Some typical values of the band gap are 0 eV for Au3Cu and 1.2 eV for Cu2CdGeSe4.